Co (Fm-3m, fcc, bulk phase value) was studied experimentally, and its saturation moment per atom equals 1.7 μB.
As measured, PtMnSb (F-43m, C1b) is found to have a saturation moment per atom of 1.32 μB.
Mn3Ga (I4/mmm, D022) was studied experimentally, and its saturation moment per atom equals 0.26 μB.
As measured, Ni0.897Ti0.103 (extrapolated to 0 K, 0 K) is found to have a saturation moment per atom of 0.22 μB.
As measured, TbZn (Pm-3m, CsCl type) is found to have a saturation moment per atom of 4.18 μB.
As measured, Mn0.8Zn0.2Fe2O4 is found to have a saturation moment per atom of 0.814 μB.
As measured, Dy (easy basal-plane direction, saturation at 0 K, along [11-20], 0 K) is found to have a saturation moment per atom of 10.2 μB.
CoCr0.4Ga0.6 (quenched, 0 K) was studied experimentally, and its saturation moment per atom equals 0.58 μB.
As measured, NdNi4B is found to have a saturation moment per atom of 0.35 μB.
As measured, Tm2Fe17C2.5 (P63/mmc, Th2Ni17 type, C content approximate, 4.2 K) is found to have a saturation moment per atom of 0.986 μB.
Sc0.7575In0.2425 was studied experimentally, and its saturation moment per atom equals 0.0341 μB.
As measured, Gd3Fe28.4V0.6H6.9 (C2/m, powder, 298 K) is found to have a saturation moment per atom of 1.12 μB.